Measured properties

## Al2SiO5 (andalusite)
Measured results
unit cell: a = 7.794 Å, b = 7.899 Å, c = 5.559 Å

## AgCN (Fm-3m, B1 (second form))
Measured results
unit cell: a = 5.69 Å